{"formula": "Ni4N (cubic, Fe4N type)", "source": "measured", "unit cell": "a = 3.72 Å"}
{"formula": "NbS2 (2H)", "source": "measured", "unit cell": "a = 3.31 Å"}
{"formula": "Ho2WO2.83N2.11 (Fm-3m, powder, defect fluorite)", "source": "measured", "unit cell": "a = 5.221 Å"}
{"formula": "FeSn (P6/mmm, B35)", "source": "measured", "unit cell": "a = 5.29 Å, c = 4.44 Å"}
{"formula": "VO2 (P42/mnm, rutile R, high-temperature phase)", "source": "measured", "unit cell": "a = 4.55 Å, c = 2.86 Å"}
{"formula": "Mg12Nd (β bct, precipitate in Mg alloy)", "source": "measured", "unit cell": "a = 10.3 Å, c = 5.93 Å"}
{"formula": "MoN (hexagonal MoN (I))", "source": "measured", "unit cell": "a = 5.72 Å, c = 5.6 Å"}
{"formula": "CaPd (cP2)", "source": "measured", "unit cell": "a = 3.518 Å"}
{"formula": "Cu2S (high-temperature hexagonal, stable form above 91 C)", "source": "measured", "unit cell": "c = 6.68 Å"}
{"formula": "Hg3CrO4S2 (edoylerite, monoclinic)", "source": "measured", "unit cell": "c = 7.463 Å"}
{"formula": "CuH2SiO4", "source": "measured", "unit cell": "a = 14.69 Å, c = 7.85 Å"}
{"formula": "FePd (P4/mmm, L1_0, small primitive tetragonal cell)", "source": "measured", "unit cell": "a = 2.73 Å, c = 3.73 Å"}
{"formula": "Ag2ZnSnS4 (tetragonal)", "source": "measured", "unit cell": "c = 10.869 Å"}
{"formula": "KCeSiS4 (powder, monoclinic)", "source": "measured", "unit cell": "a = 6.52 Å, b = 6.598 Å, c = 8.692 Å"}
{"formula": "Mn(OH)2 (P-3m1, brucite type)", "source": "measured", "unit cell": "c = 4.734 Å"}
{"formula": "C40MgCl2 (stage 3 graphite intercalation compound, c-axis identity period (layer repeat))", "source": "measured", "unit cell": "c = 16.26 Å"}
{"formula": "La0.5Ca0.5MnO3 (powder, orthorhombic perovskite, nominal composition, 298 K)", "source": "measured", "unit cell": "a = 5.418 Å, b = 7.639 Å, c = 5.423 Å"}
{"formula": "Co2MnGe (Fm-3m, L2_1)", "source": "measured", "unit cell": "a = 5.749 Å"}
{"formula": "Pd2Hg5 (Mn2Hg5 type)", "source": "measured", "unit cell": "a = 9.463 Å, c = 3.031 Å"}
{"formula": "Fe(OH)SO4(H2O)5 (R-3, fibroferrite)", "source": "measured", "unit cell": "a = 24.176 Å, c = 7.656 Å"}
{"formula": "K2TaF7 (K2NbF7 type)", "source": "measured", "unit cell": "a = 5.85 Å, b = 12.67 Å, c = 8.5 Å"}
{"formula": "Nd2Pd2O5 (P42/m, powder)", "source": "measured", "unit cell": "a = 6.562 Å, c = 5.557 Å"}
{"formula": "MnFe2O4 (Fd-3m, film, spinel, epitaxial on MgO, alternating-target laser ablation, inversion 35%)", "source": "measured", "unit cell": "a = 8.513 Å"}
{"formula": "Ga (alpha)", "source": "measured", "unit cell": "a = 4.519 Å, b = 7.66 Å, c = 4.526 Å"}
{"formula": "Na3Sc2(PO4)3 (monoclinic, setting with gamma = 127.15 deg)", "source": "measured", "unit cell": "a = 16.1 Å, b = 9.109 Å, c = 8.928 Å"}
{"formula": "EuNi2P2 (I4/mmm, ThCr2Si2 type)", "source": "measured", "unit cell": "a = 3.938 Å, c = 9.469 Å"}
{"formula": "CdPb(OH)6 (Pn-3, powder, cubic, ReO3 derivative)", "source": "measured", "unit cell": "a = 8.15 Å"}
{"formula": "HgBa2CuO4 (P4/mmm, Hg-1201, 6.3% of HgO-layer oxygen sites occupied)", "source": "measured", "unit cell": "a = 3.88 Å, c = 9.51 Å"}
{"formula": "MgSiO3 (R-3, akimotoite (ilmenite type), after decompression from high-pressure run, 298 K)", "source": "measured", "unit cell": "a = 4.735 Å, c = 13.576 Å"}
{"formula": "KAl3Si3O10(OH)2 (muscovite)", "source": "measured", "unit cell": "b = 9.015 Å"}
{"formula": "Dy2(SO4)3(H2O)8 (monoclinic)", "source": "measured", "unit cell": "a = 18.231 Å, b = 6.72 Å, c = 13.491 Å"}
{"formula": "V2NbSn (Pm-3n, polycrystal, beta-W type)", "source": "measured", "unit cell": "a = 5.115 Å"}